{"formula": "Na5B(SO4)4 (Pca21, calculated from X-ray cell)", "source": "experimental", "density [g/cm³]": 2.498}
{"formula": "Cr7C3", "source": "experimental", "density [g/cm³]": 6.9}
{"formula": "CsCr(SO4)2(H2O)12", "source": "experimental", "density [g/cm³]": 2.06}
{"formula": "Ca4Al2(OH)14(H2O)6 (P21, hydrocalumite)", "source": "experimental", "density [g/cm³]": 2.15}
{"formula": "MnO (Fm-3m, rocksalt)", "source": "experimental", "density [g/cm³]": 5.45}
{"formula": "LiNO3 (given as specific gravity)", "source": "experimental", "density [g/cm³]": 2.38}
{"formula": "Ca4Mg(AsO3OH)2(AsO4)2(H2O)4 (irhtemite, X-ray density)", "source": "experimental", "density [g/cm³]": 3.153}
{"formula": "BeAl2O4 (chrysoberyl, specific gravity of natural gem)", "source": "experimental", "density [g/cm³]": 3.71}
{"formula": "(NH4)2SO3(H2O)1 (monoclinic, 298 K)", "source": "experimental", "density [g/cm³]": 1.41}
{"formula": "Na2CrO4 (given as specific gravity)", "source": "experimental", "density [g/cm³]": 2.723}
{"formula": "Ta (bc cubic, 293 K)", "source": "experimental", "density [g/cm³]": 16.7}
{"formula": "Pu (Im-3m, ε, bcc, high-temperature phase, actual measurement temperature unclear)", "source": "experimental", "density [g/cm³]": 16.51}
{"formula": "GaTlSiS4 (orthorhombic)", "source": "experimental", "density [g/cm³]": 4.24}
{"formula": "Ni3Se4 (wilkmanite)", "source": "experimental", "density [g/cm³]": 6.88}
{"formula": "CaCl2(H2O)6 (277 K)", "source": "experimental", "density [g/cm³]": 1.7182}
{"formula": "NbS4 (amorphous, mechanochemically prepared powder)", "source": "experimental", "density [g/cm³]": 3.38}